Laboratory data

| formula | unit cell, experimental |
|---|---|
| Ba3In(PO4)3 (I-43d, powder, eulytite) | a = 10.408 Å |
| Ho(Fe0.71Mo0.29)12 (I4/mmm, ThMn12 type) | a = 8.572 Å, c = 4.812 Å |